SnMo6S6Se2
Band gap: 0 eV

LaFe0.5Mo0.5O3
Band gap: 2.03 eV